Laboratory data

In the laboratory, Gd12Br17C6 (average over two independent C2 units, for C-C) shows a bond length of 1.41 Å.
According to lab measurements, Ni2B (I4/mcm, CuAl2 type, for Ni-B) has a bond length of 2.138 Å.
In the laboratory, MoO2 (distorted rutile, short metal-metal bonded pair, for Mo-Mo) shows a bond length of 2.51 Å.
According to lab measurements, LaO (Fm-3m, NaCl type (B1), for La-O) has a bond length of 2.57 Å.
In the laboratory, FeCuCr4S8 (Fd-3m, powder, spinel, octahedral site, disordered tetrahedral cations, for Cr-S) shows a bond length of 2.399 Å.
In the laboratory, Se(SCN)2 (for Se-S) shows a bond length of 2.21 Å.
In the laboratory, TiSe2 (1T, for Ti-Se) shows a bond length of 2.53 Å.
In the laboratory, InSb (tetrahedral structure, zinc blende or wurtzite, for In-Sb) shows a bond length of 2.805 Å.
According to lab measurements, BaB8O13 (average over the Ba coordination shell, for Ba-O) has a bond length of 2.879 Å.
According to lab measurements, NiPS3 (one of three inequivalent bond pairs in MS6 octahedron, for Ni-S) has a bond length of 2.465 Å.
In the laboratory, Ca5(PO4)3Br (P63/m, apatite type, shortest P-O distance, for P-O) shows a bond length of 1.531 Å.
In the laboratory, Al2SiO5 (kyanite, mean of six, M4 site, for Al-O) shows a bond length of 1.896 Å.
According to lab measurements, In2FeS4 (Fd-3m, spinel, for In-S) has a bond length of 2.57 Å.
In the laboratory, LuRuB2 (orthorhombic LuRuB2 type, within metal plane, for Ru-Ru) shows a bond length of 3.03 Å.
According to lab measurements, Na3BP2 (P21/c, for B-P) has a bond length of 1.77 Å.
In the laboratory, ScSi (Cmcm, CrB type, for Si-Si) shows a bond length of 2.41 Å.